{"formula": "CdB4O7 (powder)", "source": "measured", "unit cell": "a = 8.704 Å, b = 14.176 Å, c = 8.229 Å"}
{"formula": "Gd7Rh3 (P63mc, Th7Fe3 type)", "source": "measured", "unit cell": "a = 9.84 Å, c = 6.21 Å"}
{"formula": "ThC1.99 (monoclinic)", "source": "measured", "unit cell": "a = 6.691 Å, b = 4.231 Å, c = 6.744 Å"}
{"formula": "HoNi4Au (F-43m, MgSnCu4 type)", "source": "measured", "unit cell": "a = 7.034 Å"}
{"formula": "CuPb(SO4)(OH)2 (linarite)", "source": "measured", "unit cell": "c = 4.683 Å"}
{"formula": "(NH4Cl)0.753(MnCl2(H2O)2)0.247 (tetragonal)", "source": "measured", "unit cell": "a = 7.588 Å, c = 8.149 Å"}
{"formula": "PbIn2S4 (orthorhombic)", "source": "measured", "unit cell": "a = 11.688 Å, b = 3.853 Å, c = 13.763 Å"}
{"formula": "Sr2RuO4 (I4/mmm, K2NiF4 type)", "source": "measured", "unit cell": "a = 3.875 Å, c = 12.728 Å"}